composition, source, thermal conductivity [W/(m K)]
Ta (2000 K), measured, 64.1
W (293 K), measured, 163
"W (polycrystal, 100 K)", measured, 213
Fe3O4 (298 K), measured, 7.2
"Pb (approximate, building-grade material)", measured, 35
"CaB6 (Pm-3m, CaB6 type)", measured, 39.29
"Ba (Im-3m, bcc, 298 K)", measured, 18.4
"LaCrO3 (ceramic, approximate typical value, dense, fine-grained, 298 K)", measured, 6
"LiLuF4 (along c, 152 K)", measured, 15.1
"KBr (Fm-3m, rocksalt, 117 K)", measured, 9.1
"ZnO (hexagonal, mean over a and c axes, impurities below 2.5e18 cm-3, 150 K)", measured, 134
"BeO (P63mc, ceramic, wurtzite, pure dense sintered body, 273 K)", measured, 302
Y (298 K), measured, 16
Cu0.6Ni0.4 (273 K), measured, 21.5
"Al2O3 (ceramic, 99.9 wt% pure)", measured, 39
Na (194 K), measured, 128
ZrO2 (298 K), measured, 3.2
"BeO (ceramic, 298 K)", measured, 214.6
"AlN (ceramic, CaO-doped sintered substrate, grain-boundary second phase)", measured, 159
"TiO2 (ceramic, commercial substrate)", measured, 3.4
"Ti0.55Al0.45N (film, PVD coating, 298 K)", measured, 4.6
"PbTe (n-type, doped with 0.1 mol% PbI2, 673 K)", measured, 2.2
"CaMg(CO3)2 (R-3, dolomite, along c, 298 K)", measured, 4.3
"Eu (Im-3m, bcc, 300 K)", measured, 13.9